| compound | electron mean free path [nm], experimental |
|---|---|
| CoSi2 (film, ballistic hot electrons about 0.7 eV above Fermi level, 300 K) | 8 |
| Au (film, ballistic, hot electrons about 0.85 eV above Fermi level, not Fermi-level electrons, 298 K) | 22.8 |
| Ru (film, sputtered film on oxidised Si) | 5.8 |
| Cu (approximate) | 60 |
| CoSi2 (film, hot electrons about 0.7 eV above Fermi level, 300 K) | 8 |
| Sn (film, 200 K) | 55 |
| CoSi2 (film, from conductivity; ballistic electrons agree within 10%, 300 K) | 8.5 |